Reported measurements

formula & method & elastic constant C44 [GPa] \\
\hline
SiC (P63mc, 4H) & experiment & 159 \\
LiF (Fm-3m, NaCl structure, adiabatic, 981 K) & experiment & 50 \\
Cu (cubic, adiabatic, 298 K) & experiment & 75 \\
Na (90 K) & experiment & 6.2 \\
Ti (P63/mmc, hcp, 298 K) & experiment & 47 \\
ZnTe (cubic, constant E, 298 K) & experiment & 31 \\
Co2SiO4 (olivine, 298 K) & experiment & 47 \\
(ZrO2)0.8212(Y2O3)0.1788 (cubic, 293 K) & experiment & 69 \\
CaO (Fm-3m, rocksalt) & experiment & 81 \\
RbI (Fm-3m, rocksalt, low-temperature limit) & experiment & 2.9 \\
NaAl11O17 (beta alumina) & experiment & 45 \\
Cr (bcc) & experiment & 101 \\
BaTiO3 (tetragonal, 298 K) & experiment & 55 \\
Ti0.7Nb0.3 (Im-3m, β (bcc)) & experiment & 33 \\
CdSe (hexagonal) & experiment & 13 \\
In & experiment & 6.5 \\